Reported measurements

composition & method & ionisation energy [eV] \\
\hline
Ar (Fm-3m, fcc) & experiment & 14 \\
Cu2O (film, anodic passive layer on Cu, photoelectric threshold) & experiment & 5.2 \\
CsI & experiment & 6.5 \\
ZnO & experiment & 7.8 \\
GaAs ((110) face) & experiment & 5.6 \\
Si ((111) face, 7x7 reconstructed clean surface) & experiment & 5.4 \\
Xe (film, solid, 40 K) & experiment & 9.7 \\
GaAs & experiment & 5.6 \\
Te (photoemission threshold) & experiment & 4.9 \\
Si & experiment & 5.1 \\
Ge (cleaved surface, p-type sample, before annealing) & experiment & 4.8 \\
Cs3Bi (sum of gap and electron affinity) & experiment & 2 \\
TlI (p-type) & experiment & 5.6 \\